{"formula": "KH2AsO4 (tetragonal)", "source": "measured", "elastic constant C66 [GPa]": 7.4}
{"formula": "Ag2SO4(NH3)4 (P-421c, 293 K)", "source": "measured", "elastic constant C66 [GPa]": 11.6}
{"formula": "Li2B4O7 (tetragonal)", "source": "measured", "elastic constant C66 [GPa]": 46.4}
{"formula": "Mg1.84Fe0.16SiO4 (olivine)", "source": "measured", "elastic constant C66 [GPa]": 79}
{"formula": "CaMoO4 (tetragonal, 298 K)", "source": "measured", "elastic constant C66 [GPa]": 45.1}
{"formula": "SiO2 (quartz, adiabatic, 298 K)", "source": "measured", "elastic constant C66 [GPa]": 40}
{"formula": "Sn (tetragonal, adiabatic, 293 K)", "source": "measured", "elastic constant C66 [GPa]": 22.65}
{"formula": "NbO2 (low-temperature phase (distorted rutile), at low temperature)", "source": "measured", "elastic constant C66 [GPa]": 57}
{"formula": "TiO2 (P42/mnm, rutile)", "source": "measured", "elastic constant C66 [GPa]": 193}